Laboratory data

## Co4Al(OH)8OOH (double-layer, similar to C19)
Experimental results
unit cell: a = 3.12 Å, c = 23.7 Å